{"formula": "SrRuO3 (itinerant ferromagnetic metal)", "source": "measured", "magnetic order": "ferromagnetic"}
{"formula": "EuFe4P12", "source": "measured", "magnetic order": "ferromagnetic"}
{"formula": "La0.83Sr0.13MnO2.98 (R-3c, rhombohedral perovskite)", "source": "measured", "magnetic order": "ferromagnetic"}
{"formula": "U0.5Ho0.5Ga2 (P6/mmm, AlB2 type)", "source": "measured", "magnetic order": "antiferromagnetic"}
{"formula": "CuCl2 (C2/m, monoclinic)", "source": "measured", "magnetic order": "antiferromagnetic"}
{"formula": "Na2Co3(OH)2(VO4)2 (C2/m)", "source": "measured", "magnetic order": "antiferromagnetic"}
{"formula": "GdMo6Se8 (Chevrel)", "source": "measured", "magnetic order": "antiferromagnetic"}
{"formula": "Ni0.704Cu0.296 (4.2 K)", "source": "measured", "magnetic order": "ferromagnetic"}
{"formula": "BaCoF4 (Cmc21, orthorhombic Cmc2_1)", "source": "measured", "magnetic order": "antiferromagnetic"}
{"formula": "Fe2TiO4 (ulvöspinel)", "source": "measured", "magnetic order": "ferrimagnetic"}
{"formula": "MnAu2 (atomically ordered)", "source": "measured", "magnetic order": "antiferromagnetic"}